Nb (Im-3m, bcc, 291 to 373 K) | measured | linear thermal expansion coefficient 7.1 10⁻⁶/K